Values from experiment

Q: What superconducting temperature has been measured for YBa2Cu3O7 (oxygen content 7-x)?
A: 91 K.

Q: What superconducting temperature has been measured for Nb2SnTa?
A: 16 K.

Task: give the experimental result for YBa2Cu2.4Ni0.6O6.94 (orthorhombic 1-2-3, zero resistance).
Answer: superconducting temperature 60 K

Q: What superconducting temperature has been measured for Nb (bcc)?
A: 9.5 K.

Task: give the experimental result for Tl2CaBa2Cu2O8 (tetragonal).
Answer: superconducting temperature 110 K

Task: give the experimental result for RuSr2EuCu2O8 (Ru-1212, approximate, sample dependent).
Answer: superconducting temperature 32 K

Q: What superconducting temperature has been measured for YBa2Cu3O7 (undoped end of substitution series, oxygen content nominal)?
A: 90 K.

Q: What superconducting temperature has been measured for ErBa2Cu3O7 (zero resistance)?
A: 92 K.

Task: give the experimental result for Tl2Ca2Ba2Cu3O10 (at 0.9 of normal-state resistivity (near onset); oxygen content 10-δ).
Answer: superconducting temperature 124 K

Task: give the experimental result for CaC6.
Answer: superconducting temperature 12 K

Task: give the experimental result for Zr0.75Nb0.25 (quenched).
Answer: superconducting temperature 8.3 K

Task: give the experimental result for Y0.92Pr0.08Ba2Cu3O7 (fully oxygenated).
Answer: superconducting temperature 88 K

Q: What superconducting temperature has been measured for TlBa2(Ca0.87Tl0.13)Cu2O7?
A: 80 K.

Q: What superconducting temperature has been measured for CoSi2 (approximate, ion-implanted 1 um wide wire buried in Si)?
A: 1.3 K.

Task: give the experimental result for FeSe (P4/nmm, β, PbO structure, slight Fe excess).
Answer: superconducting temperature 8.5 K

Q: What superconducting temperature has been measured for Os (zero field)?
A: 0.71 K.

Q: What superconducting temperature has been measured for Ti?
A: 0.39 K.

Q: What superconducting temperature has been measured for Bi2Sr2CaCu2O8 (film, 2212, zero resistance, patterned film, annealed 880 C 12 h, possible minor phases)?
A: 78 K.

Q: What superconducting temperature has been measured for MgB2 (P6/mmm, natural boron isotope mixture)?
A: 39 K.

Q: What superconducting temperature has been measured for V0.9Nb0.9Mo1.2Al0.5Ga0.5 (Pm-3n, A15)?
A: 4.8 K.

Q: What superconducting temperature has been measured for La (α (hcp))?
A: 4.9 K.

Task: give the experimental result for ThPt4Ge12 (Im-3, filled skutterudite).
Answer: superconducting temperature 4.6 K

Task: give the experimental result for Ba0.89Ir4P12 (filled skutterudite).
Answer: superconducting temperature 5.6 K

Q: What superconducting temperature has been measured for Tl1.1Ba2Ca0.9Cu2.1O7.1 (tetragonal)?
A: 80 K.

Task: give the experimental result for Bi2Sr2CaCu2O8 (Bi-2212, prepared at 840 C in air).
Answer: superconducting temperature 72 K

Task: give the experimental result for SrTiO3 (perovskite, doped by oxygen vacancies, approximate).
Answer: superconducting temperature 0.3 K

Q: What superconducting temperature has been measured for Tl2Ba2CuO6 (I4/mmm, approximate)?
A: 90 K.

Task: give the experimental result for Bi2Pt (zero magnetic field).
Answer: superconducting temperature 0.16 K

Q: What superconducting temperature has been measured for V3Si (Pm-3n, beta-W type)?
A: 17 K.

Q: What superconducting temperature has been measured for YSr2Cu3O7 (P4/mmm, highest Tc, O7-delta)?
A: 63 K.

Q: What superconducting temperature has been measured for NbN (film, 8 nm thick granular film)?
A: 8.3 K.

Q: What superconducting temperature has been measured for MgB2 (film, screen-painted B precursor film annealed in Mg vapor)?
A: 35 K.